Reported measurements

compound & method & piezoelectric coefficient d11 [pC/N] \\
\hline
SiO2 (quartz, x-cut, along a) & experiment & 2.31 \\
SiO2 (α, 298 K) & experiment & -2.31 \\
Ca3TaGa3Si2O14 (ordered langasite type, 298 K) & experiment & 4.6 \\
SiO2 (α-quartz, right-handed quartz, 298 K) & experiment & 2.31 \\
SiO2 (quartz, magnitude only, sign depends on axis convention) & experiment & 2.25 \\
La3Ga5.5Nb0.5O14 & experiment & 6.63 \\
SiO2 (quartz) & experiment & 2.3 \\
La3Ga5.5Ta0.5O14 (langasite structure, disordered, 298 K) & experiment & 6.4 \\
SiO2 (quartz, X-cut, thickness mode) & experiment & 2.31 \\
La3Ga5.5Nb0.5O14 (Ca3Ga2Ge4O14 type) & experiment & 7.41 \\
SiO2 (α-quartz, 298 K) & experiment & -2.3 \\
GaPO4 & experiment & 4.5 \\
AlPO4 (sign undetermined) & experiment & 3.3 \\
HgS & experiment & 19.1 \\